Q: What melting point has been measured for InAs (under dissociation pressure, 0.25 atm)?
A: 942 °C.

Q: What melting point has been measured for PuI3 (orthorhombic)?
A: 770 °C.

Q: What melting point has been measured for Na2HPO4(H2O)7?
A: 48 °C.

Task: give the experimental result for Mo.
Answer: melting point 2610 °C

Q: What melting point has been measured for SO2?
A: -72 °C.

Q: What melting point has been measured for CdAs2?
A: 620 °C.

Task: give the experimental result for MnTe (congruent, approximate, possibly Mn-rich side).
Answer: melting point 1165 °C

Task: give the experimental result for MgSO4.
Answer: melting point 1120 °C